{"formula": "As2S3 (amorphous, at 5000 nm)", "source": "lab-measured", "refractive index": 2.4}